Q: What bulk modulus has been measured for CdF2 (Fm-3m, fluorite, adiabatic, 295 K)?
A: 105 GPa.

Q: What bulk modulus has been measured for CsBr (cubic, from single-crystal elastic constants, 298 K)?
A: 16 GPa.

Task: give the experimental result for SiO2 (α-quartz, adiabatic, Voigt-Reuss-Hill average, 298 K).
Answer: bulk modulus 38 GPa

Task: give the experimental result for KNbO3 (perovskite).
Answer: bulk modulus 138 GPa

Task: give the experimental result for Ge.
Answer: bulk modulus 76 GPa

Q: What bulk modulus has been measured for CdI2 (P-3m1, CdI2 type, isothermal, Hill average of single-crystal elastic constants, 298 K)?
A: 18 GPa.

Q: What bulk modulus has been measured for Fe0.943O (adiabatic, 298 K)?
A: 155 GPa.

Q: What bulk modulus has been measured for Ni?
A: 176 GPa.

Task: give the experimental result for Mg2C3 (β, monoclinic).
Answer: bulk modulus 103 GPa

Task: give the experimental result for Ca3Cr2Si3O12 (Ia-3d, powder, uvarovite, isothermal).
Answer: bulk modulus 162 GPa

Task: give the experimental result for Na (isothermal, 299 K).
Answer: bulk modulus 6.3 GPa

Q: What bulk modulus has been measured for UN?
A: 203 GPa.